Measured properties

formula, source, superconducting temperature [K]
Cs0.6Mo6S7 (approximate value), lab-measured, 8
"Mo3Al2C (P4132, polycrystal, β-Mn type)", lab-measured, 9
"AgInSnPbBiTe5 (Fm-3m, NaCl type)", lab-measured, 2.6
Nd1.85Ce0.15CuO4 (oxygen-reduced crystal), lab-measured, 25
Tl2Ba2Ca3Cu4O12 (nominal ideal oxygen content), lab-measured, 115
Tl0.8LaSrCu1.2O5 (zero resistance), lab-measured, 32
Mo6Se7.8S0.2 (polycrystal), lab-measured, 5.7
"Tl2CaBa2Cu2O8 (film, c-axis oriented, annealed film)", lab-measured, 98